In the laboratory, Mn3O4 (nonstoichiometric compound) shows a melting point of 1560 °C. In the laboratory, HfO2 (Fm-3m, CaF2 type) shows a melting point of 2777 °C. In the laboratory, Si (crystalline) shows a melting point of 1420 °C. According to lab measurements, AsI2 has a melting point of 130 °C. According to lab measurements, Pu has a melting point of 640 °C. According to lab measurements, Cr2O3 has a melting point of 2297 °C. In the laboratory, TaC shows a melting point of 3900 °C. According to lab measurements, Na3AsO4(H2O)12 has a melting point of 86.3 °C. According to lab measurements, La6B2O12 (incongruent) has a melting point of 1386 °C. In the laboratory, (KI)2(I2)3 shows a melting point of 79.8 °C. In the laboratory, Cs3ZnCl5 shows a melting point of 560 °C. According to lab measurements, Pd3Be (incongruent (peritectic)) has a melting point of 960 °C. In the laboratory, PbTe (Fm-3m, rock salt, congruent) shows a melting point of 924 °C. According to lab measurements, CeS (cubic) has a melting point of 2450 °C. According to lab measurements, NaOH(H2O)2 has a melting point of 13.5 °C. In the laboratory, CuO shows a melting point of 1326 °C. In the laboratory, CsZrF5 (α) shows a melting point of 490 °C. In the laboratory, S (monoclinic) shows a melting point of 119 °C. In the laboratory, HfV2 shows a melting point of 1499 °C. According to lab measurements, LaCl3 (hexagonal, Ce-doped scintillator crystal) has a melting point of 859 °C. In the laboratory, BaO shows a melting point of 2010 °C. In the laboratory, MnO3F shows a melting point of -38 °C. In the laboratory, CaAl2O4 (decomposes) shows a melting point of 1600 °C. According to lab measurements, ZrO2 (approximate) has a melting point of 2715 °C. In the laboratory, MgO (rock-salt) shows a melting point of 2825 °C. In the laboratory, N2H4 (solid) shows a melting point of 1 °C. In the laboratory, PBrF2 (triple point) shows a melting point of -133.8 °C. In the laboratory, Pd4Si (incongruent) shows a melting point of 950 °C. In the laboratory, MgTiO3 (rhombohedral) shows a melting point of 1610 °C. In the laboratory, BiPd (congruent) shows a melting point of 600 °C. According to lab measurements, Al2O3 (α) has a melting point of 2046 °C. According to lab measurements, Cr5Si3 has a melting point of 1680 °C.